Task: give the experimental result for YB12 (Fm-3m, UB12 type).
Answer: melting point 2473 K

Task: give the experimental result for CdI2 (SOL-B).
Answer: melting point 661.15 K

Q: What melting point has been measured for SrMoO4?
A: 1773 K.

Task: give the experimental result for Bi2Te3.
Answer: melting point 860 K

Q: What melting point has been measured for Ta2C (hexagonal)?
A: 3672 K.

Q: What melting point has been measured for TlBr?
A: 732 K.

Q: What melting point has been measured for NH4SCN?
A: 423 K.

Q: What melting point has been measured for LiH?
A: 961 K.

Task: give the experimental result for DyCl3 (monoclinic).
Answer: melting point 924 K

Q: What melting point has been measured for LaCl3?
A: 1127 K.

Q: What melting point has been measured for W (Im-3m, bcc)?
A: 3700 K.

Q: What melting point has been measured for NiAl3 (incongruent, peritectic decomposition)?
A: 1127 K.

Task: give the experimental result for Cu3AsS4 (may be onset of peritectic decomposition).
Answer: melting point 931 K

Task: give the experimental result for Xe (solid, triple point, IPTS-68 scale).
Answer: melting point 161.39 K

Task: give the experimental result for Co (γ).
Answer: melting point 1766 K

Task: give the experimental result for Ga3Te4 (incongruent).
Answer: melting point 1057 K